Reported measurements

K (film, 90 K) was studied experimentally, and its electron mean free path equals 122 nm.

As measured, Fe (spin-up electrons) is found to have an electron mean free path of 1.5 nm.

Co (273 K) was studied experimentally, and its electron mean free path equals 21 nm.

As measured, Ag (film, 300 K) is found to have an electron mean free path of 57 nm.

Co (film, 293 K) was studied experimentally, and its electron mean free path equals 10 nm.

CoSi2 (film, ballistic hot electrons about 0.7 eV above Fermi level, 300 K) was studied experimentally, and its electron mean free path equals 8 nm.

As measured, Au (273 K) is found to have an electron mean free path of 39.1 nm.

As measured, Cs (film, 90 K) is found to have an electron mean free path of 40 nm.